Experimental results

## Cr (film, at 550 nm, indicative, varies with preparation)
Measured results
refractive index: 3.116

## LiTaO3 (point group 3m, in the basal plane)
Measured results
refractive index: 2.176